As measured, Y (Im-3m, β, bcc, phase stable above 1752 K, for Y-Y) is found to have a bond length of 3.6 Å.
BaSe (Fm-3m, NaCl type, for Ba-Se) was studied experimentally, and its bond length equals 3.3 Å.
Zn3(BO3)2 (C2/c, monoclinic, B(1)-O(2), for B-O) was studied experimentally, and its bond length equals 1.4 Å.
Ag8Al6Si6O24Cl2 (sodalite, for Ag-O) was studied experimentally, and its bond length equals 2.5 Å.
Mg2P2O7 (β, average, terminal O, for P-O) was studied experimentally, and its bond length equals 1.5 Å.
As measured, KBi2 (Fd-3m, MgCu2 type, for K-K) is found to have a bond length of 4.1 Å.
As measured, NaFeCl4 (for Fe-Cl) is found to have a bond length of 2.2 Å.
SeO2 (to bridging oxygen, for Se-O) was studied experimentally, and its bond length equals 1.8 Å.
Na8B18Se18 (P21/c, average, bridging Se, B12 unit, for B-Se, 298 K) was studied experimentally, and its bond length equals 2 Å.
Nd3Ni13B2 (P6/mmm, hexagonal, for Ni-B) was studied experimentally, and its bond length equals 2 Å.
AgF (rock salt, for Ag-F) was studied experimentally, and its bond length equals 2.5 Å.
As measured, Rb2O (for Rb-O) is found to have a bond length of 2.9 Å.